Values from experiment

Researchers measured Gd (bulk) and found that its Curie temperature is 293 K.
Researchers measured CrO2 and found that its Curie temperature is 389.5 K.
When NdN (Fm-3m, NaCl type) is measured, the Curie temperature is 29 K.
When DyAl2 (listed as T_C or temperature of peak magnetocaloric effect) is measured, the Curie temperature is 63.9 K.
Researchers measured Cu2MnIn (Fm-3m, Cu2AlMn type (L21)) and found that its Curie temperature is 560 K.
Researchers measured HoN (Fm-3m, NaCl type) and found that its Curie temperature is 13 K.
When Ga0.9Mn0.1As (film, zincblende, optimized annealed thin film, nominal Mn doping) is measured, the Curie temperature is 161 K.
Researchers measured HoB2 (polycrystal, approximate) and found that its Curie temperature is 15 K.
Researchers measured SmCu0.2Fe0.8O2.8F0.2 and found that its Curie temperature is 675 K.
Researchers measured Co2TiSn and found that its Curie temperature is 364 K.
When NiFeF5(H2O)2 (inverse weberite, ferrimagnetic ordering, printed as TN) is measured, the Curie temperature is 31 K.
When Ni55.7Fe11.9Mn7.2Ga25.2 (Fm-3m, polycrystal, L2_1 austenite, austenite, at 5 mT, arc-melted, about 6 vol% gamma phase) is measured, the Curie temperature is 301 K.
When Dy (helical antiferromagnet to ferromagnet, on cooling) is measured, the Curie temperature is 85 K.
Researchers measured Co16Fe4Al3B6 and found that its Curie temperature is 623 K.
Researchers measured CuCr1.2Ti0.8S4 (Fd-3m, spinel) and found that its Curie temperature is 100 K.
Researchers measured Fe0.54V0.46 (annealed at 650 C, approximate) and found that its Curie temperature is 165 K.
When Er3Fe5O12 is measured, the Curie temperature is 542 K.
Researchers measured NiMnSb (semi-Heusler) and found that its Curie temperature is 730 K.
Researchers measured Pm (dhcp, 147Pm with about 2% Sm impurity; no magnetic order seen in diffraction) and found that its Curie temperature is 98 K.
Researchers measured NdS1.37 (1e+21 carriers per cm³) and found that its Curie temperature is 38 K.
Researchers measured MnP (ferromagnetic above 50 K, metamagnetic below) and found that its Curie temperature is 291 K.
Researchers measured Gd3Sc1.25Fe3.75O12 and found that its Curie temperature is 216 K.
Researchers measured Gd57Fe43 (amorphous, film) and found that its Curie temperature is 350 K.
Researchers measured CoRh1.5Cr0.5S4 (approximate) and found that its Curie temperature is 50 K.